Experimental results

Cu (polycrystal, oxygen-free copper, 99.95%) | experimental | shear modulus 44.1 GPa
CaCO3 (aragonite, isotropic polycrystal average) | experimental | shear modulus 38.8 GPa
RbMnF3 (Pm-3m, cubic perovskite) | experimental | shear modulus 34 GPa
Ni (polycrystal, hard nickel, 298 K) | experimental | shear modulus 84 GPa
C (Fd-3m, polycrystal, diamond, CVD diamond) | experimental | shear modulus 507 GPa
Cs (Im-3m, A2 (bcc)) | experimental | shear modulus 0.647 GPa
Pb (approximate) | experimental | shear modulus 5.4 GPa
Cu0.7Zn0.3 (70/30 brass) | experimental | shear modulus 37 GPa